According to lab measurements, Si (acceptor -/0, substitutional, for Pt) has a defect level below the conduction band of 0.23 eV. According to lab measurements, Ge (double acceptor, n-type, electron-irradiated, for Frenkel pair) has a defect level below the conduction band of 0.14 eV. According to lab measurements, C (Fd-3m, film, diamond, donor, {100} CVD film, thermal activation energy, for P) has a defect level below the conduction band of 0.57 eV. In the laboratory, SiC (P63mc, film, 6H, proposed assignment, another nonequivalent site, N-doped epilayer, irradiated, for Si vacancy) shows a defect level below the conduction band of 0.64 eV. According to lab measurements, Si (amorphous, acceptor, 0/- transition, approximate centre of broad defect band, from mobility edge, for dangling bond) has a defect level below the conduction band of 0.4 eV. In the laboratory, Si (acceptor, approximate, for divacancy-oxygen complex) shows a defect level below the conduction band of 0.2 eV. According to lab measurements, InP (electron trap, LEC n-type after rapid thermal annealing, for P vacancy) has a defect level below the conduction band of 0.43 eV. According to lab measurements, Si (for Cu) has a defect level below the conduction band of 0.5 eV. According to lab measurements, Si (Cu-related level, n-type, Cu diffused at 1000 C for 30 min, for Cu) has a defect level below the conduction band of 0.4 eV. In the laboratory, Si (electron trap E170', more H atoms than E170, for Ti-H complex) shows a defect level below the conduction band of 0.38 eV. According to lab measurements, GaN (for N interstitial) has a defect level below the conduction band of 1.2 eV. According to lab measurements, CaF2 (2+ ground state, optical photoionization threshold, for Tm, 298 K) has a defect level below the conduction band of 2.75 eV. According to lab measurements, Si (dislocated crystal, for dislocation) has a defect level below the conduction band of 0.42 eV. According to lab measurements, Si (-/0 transition, emission activation energy, for phosphorus-vacancy pair) has a defect level below the conduction band of 0.43 eV. According to lab measurements, Si (donor, optical ionization energy, for Sb) has a defect level below the conduction band of 0.0426 eV. In the laboratory, Si (donor, substitutional, for P, 300 K) shows a defect level below the conduction band of 0.044 eV. According to lab measurements, GaAs (donor, for As antisite (As on Ga site)) has a defect level below the conduction band of 0.75 eV. According to lab measurements, CdF2 (Fm-3m, fluorite, donor, Sm on Cd site, after heating in Cd vapor, for Sm) has a defect level below the conduction band of 0.085 eV. In the laboratory, GaP (donor, P site, for Te) shows a defect level below the conduction band of 0.09 eV. In the laboratory, Si (for As-vacancy pair) shows a defect level below the conduction band of 0.47 eV. According to lab measurements, Ge (Fd-3m, diamond cubic, donor, for Sb) has a defect level below the conduction band of 0.009 eV. According to lab measurements, CdS (donor, for Ga) has a defect level below the conduction band of 0.03 eV. In the laboratory, Si (acceptor, first of two levels, approximate, for PtH2 complex) shows a defect level below the conduction band of 0.1 eV. According to lab measurements, GaN (donor, thermal energy without capture barrier, electron-irradiated, probable assignment, for N vacancy) has a defect level below the conduction band of 0.06 eV.